By experiment, one obtains for Fe23Zr6 (Fm-3m, Fe3 site (32f), for Fe, 298 K) a hyperfine field of 24 T.